Laboratory data

Q: What bond length has been measured for Gd10Cl18C4 (for C-C)?
A: 1.45 Å.

Q: What bond length has been measured for Fe3P (amorphous, for Fe-Fe)?
A: 2.61 Å.

Q: What bond length has been measured for PuOCl (P4/nmm, PbFCl type, set of four equal M-Cl bonds, for Pu-Cl)?
A: 3.11 Å.

Q: What bond length has been measured for CsO3 (within the ozonide ion, for O-O)?
A: 1.333 Å.

Q: What bond length has been measured for LaB6 (Pm-3m, CaB6 type, between B6 octahedra, for B-B, 298 K)?
A: 1.659 Å.

Q: What bond length has been measured for UAl8Fe4 (I4/mmm, ThMn12 type, for U-Fe)?
A: 3.34 Å.

Q: What bond length has been measured for GeSe2 (monoclinic, for Ge-Se)?
A: 2.356 Å.

Q: What bond length has been measured for Pd17Se15 (cP64, Pd(2)-Pd(3), for Pd-Pd)?
A: 2.78 Å.

Task: give the experimental result for MnTe (F-43m, zincblende, for Mn-Te).
Answer: bond length 2.75 Å

Q: What bond length has been measured for Te (trigonal, for Te-Te)?
A: 2.835 Å.

Q: What bond length has been measured for PrBa2Cu3O7 (Pr to O in adjacent CuO2 layer, oxygenated, approximate, for Pr-O)?
A: 2.44 Å.

Task: give the experimental result for CsO3 (within ozonide ion, for O-O).
Answer: bond length 1.333 Å

Q: What bond length has been measured for MoAs (metal-metal distance in metal atom chains, for Mo-Mo)?
A: 2.93 Å.

Q: What bond length has been measured for Fe2B (I4/mcm, CuAl2 type, for B-B)?
A: 2.125 Å.

Q: What bond length has been measured for Ba3Al3P5 (R-3c, Ba1-P1 bond, for Ba-P)?
A: 3.415 Å.

Task: give the experimental result for FeF2 (P42/mnm, rutile, four equatorial bonds of octahedron, for Fe-F).
Answer: bond length 2.118 Å

Task: give the experimental result for Pr2O3 (La2O3 type, for Pr-O).
Answer: bond length 2.38 Å

Q: What bond length has been measured for GeAs (I4mm, powder, tetragonal high-pressure phase (distorted NaCl), quenched, for Ge-As)?
A: 2.413 Å.

Q: What bond length has been measured for AgCNO (Cmcm, orthorhombic, for N-O)?
A: 1.25 Å.

Task: give the experimental result for KHF2 (F...F distance across hydrogen bond in HF2 ion, for F-F).
Answer: bond length 2.26 Å

Task: give the experimental result for EuFBr (P4/nmm, matlockite type (PbFCl), for Eu-F).
Answer: bond length 2.522 Å

Q: What bond length has been measured for Gd2(OH)4SO4(H2O)2 (powder, shortest rare earth-hydroxyl oxygen distance, for Gd-O)?
A: 2.36 Å.

Task: give the experimental result for Rb2KFeF6 (Fm-3m, elpasolite, for Fe-F).
Answer: bond length 1.941 Å

Task: give the experimental result for Sn (semiconducting tin, for Sn-Sn).
Answer: bond length 2.8 Å

Task: give the experimental result for FeTiO3 (R-3, ilmenite, mean over octahedron, for Ti-O).
Answer: bond length 1.98 Å

Q: What bond length has been measured for Mg2SiO4 (olivine, average distance, for Si-O)?
A: 1.63 Å.

Q: What bond length has been measured for CsHSO4 (S-OH bond, to hydroxyl oxygen, for S-O)?
A: 1.57 Å.

Task: give the experimental result for Fe2SiO4 (mean octahedral M-X distance, for Fe-O).
Answer: bond length 2.175 Å

Task: give the experimental result for Mg2SiO4 (beta, average, non-bridging oxygen, for Si-O).
Answer: bond length 1.63 Å

Q: What bond length has been measured for Bi4Ge3O12 (I-43d, shorter of two Bi-O distances, for Bi-O)?
A: 2.149 Å.

Q: What bond length has been measured for Na8B18Se18 (P21/c, average, bridging Se, B12 unit, for B-Se, 298 K)?
A: 1.972 Å.

Task: give the experimental result for Ca1.007Mg0.451Fe0.502Mn0.040(CO3)2 (R-3, ankerite, for Ca-O).
Answer: bond length 2.3734 Å